Gd (isothermal, 298 K) by measurement -> bulk modulus 38.3 GPa
UGa3 by measurement -> bulk modulus 99 GPa
NaI (from measured single-crystal elastic constants, 298 K) by measurement -> bulk modulus 16.1 GPa
Na (isothermal, 299 K) by measurement -> bulk modulus 6.3 GPa
Cu (Fm-3m, fcc) by measurement -> bulk modulus 134.3 GPa
AlSb (300 K) by measurement -> bulk modulus 59.4 GPa
Ta (bcc) by measurement -> bulk modulus 200 GPa
Na (adiabatic, 299 K) by measurement -> bulk modulus 6.61 GPa